compound	band gap (experimental) [eV]
Be0.14Zn0.86O (film)	3.57
Gd2O3 (film, XPS)	6.4